| Material | Gap (eV) |
|---|---|
| Cs2Hg3S4 | 2.81 |
| Cu3BiS3 | 1.2 |
| Li2PbSiS4 | 2.51 |
| BaTiS3 | 0.3 |
| KCu4S3 | 0 |
| Eu3S4 | 1.7 |
| BaS | 3.8 |
| Li2CoSnS4 | 2.42 |
| Pb7Sb8S19 | 1.4 |
| Pb2As2S5 | 1.64 |